Q: What second-harmonic coefficient has been measured for BaB2O4 (at 1064 nm, β, d22, absolute value)?
A: 2.23 pm/V.

Task: give the experimental result for LiB3O5 (at 1064.2 nm, d31, absolute value).
Answer: second-harmonic coefficient 0.67 pm/V

Q: What second-harmonic coefficient has been measured for CuCl (at 10600 nm, nantokite, d14)?
A: -4.15 pm/V.

Q: What second-harmonic coefficient has been measured for KH2AsO4 (at 1058.2 nm, tetragonal, d36)?
A: 0.52 pm/V.